compound & method & refractive index \\
\hline
CaMg0.82Fe0.18(CO3)2 (R-3, at 589 nm, dolomite, along c) & experiment & 1.5133 \\
TiO2 (P42/mnm, at 690.7 nm, rutile, along c) & experiment & 2.836 \\
PbWO4 (I41/a, at 589 nm, stolzite, in the basal plane) & experiment & 2.269 \\
CuBr (at 656 nm) & experiment & 2.09 \\
LiInS2 (at 425 nm, as-grown, middle principal value) & experiment & 2.4126 \\
MnAl2Si2O6(OH)4 (Ccce, at 589 nm, carpholite, least principal value) & experiment & 1.624 \\
KAlSi3O8 (at 589 nm, felspar, least principal value) & experiment & 1.519 \\
Si (at 1300 nm) & experiment & 3.51 \\
FeAl2(PO4)2(OH)2(H2O)6 (at 589 nm, vauxite, least principal value) & experiment & 1.551 \\
NH4Fe(SO4)2(H2O)12 (at 589.3 nm, 299 K) & experiment & 1.4848 \\
KI (at 486.1 nm) & experiment & 1.688 \\
(NaPO3)3(H2O)6 (at 589 nm, greatest principal value) & experiment & 1.446 \\
ZnTe (F-43m, zincblende) & experiment & 2.68 \\
K2Pt(NO2)3Cl3 (isomer with one NO2-Cl trans pair, middle principal value) & experiment & 1.761 \\
Ca2Ni(AsO4)2(H2O)2 (at 589 nm, middle principal value) & experiment & 1.72 \\
Na2Al2Si3O10(H2O)2 (at 589 nm, natrolite, least principal value) & experiment & 1.473 \\